Experimental results

InSb (n-type; reflectivity, Faraday rotation or electrical, 300 K) was studied experimentally, and its electron mass equals 0.0133 m_e.